CaFe₄Sb₁₂ is a metal, with no bandgap. GeSbBiTe₄ is a narrow-gap material whose bandgap is about 0.2 eV.